Table 6. Band gap of some solids
Material	Eg (eV)
MoSe2	1.1
MoO3	3.0
LiMo6S8	0
LuMo6Se8	0